| Material | $E_g$ (eV) |
|---|---|
| KAgTeS₃ | 2.4 |
| TlInS₂ | 2.2 |